Reported measurements

compound & method & unit cell \\
\hline
CeSb0.92Te0.05 (Fm-3m, rocksalt) & experiment & a = 6.426 Å \\
Cs3Ti2Cl9 (hexagonal, K3W2Cl9-related) & experiment & a = 7.32 Å, c = 17.97 Å \\
Sb2S2O (kermesite) & experiment & a = 11.66 Å, b = 8.24 Å, c = 11.19 Å \\
Pb9Mg9Si9O24(OH)24 (P6322, molybdophyllite, 14 Å form) & experiment & a = 9.371 Å, c = 27.44 Å \\
Be2B & experiment & a = 4.67 Å \\
Ti6Co16Si7 (Fm-3m, Mg6Cu16Si7 type) & experiment & a = 11.201 Å \\
Na2NpO4 (α) & experiment & a = 9.685 Å, b = 5.705 Å, c = 3.455 Å \\
Tl2Ba2CaCu2O8 & experiment & c = 29.318 Å \\